KI (Fm-3m, B1 (NaCl-type)) by measurement -> band gap 6.2 eV
Bi2Te3 (298 K) by measurement -> band gap 0.14 eV
GaSb (direct, extrapolated to 0 K, 0 K) by measurement -> band gap 0.81 eV
NaCl (cubic) by measurement -> band gap 8.8 eV
Al2O3 (R-3c, corundum) by measurement -> band gap 8.8 eV
CdTe (Cl-doped, air-cleaved surface, SPV peak position, surface photovoltage spectroscopy, 298 K) by measurement -> band gap 1.5 eV
GaP0.2As0.8 (direct, electroreflectance, 300 K) by measurement -> band gap 1.65 eV
ZnIn2S4 (photoelectric measurements) by measurement -> band gap 2.6 eV
ZnS (direct, 298 K) by measurement -> band gap 3.5 eV
CdS (P63mc, wurtzite, direct, 300 K) by measurement -> band gap 2.38 eV
GaF3 by measurement -> band gap 9.8 eV
In0.15Ga0.85As (direct, strain relieved, E(0) from fit to temperature dependence, photoreflectance, 0 K) by measurement -> band gap 1.28 eV
Tl2GeTe5 (Seebeck curve shape) by measurement -> band gap 0.17 eV
Na2KSb (cubic, p-type) by measurement -> band gap 1.0 eV
GaSb (F-43m, sphalerite, 298 K) by measurement -> band gap 0.67 eV
CuI (F-43m, zincblende) by measurement -> band gap 3.1 eV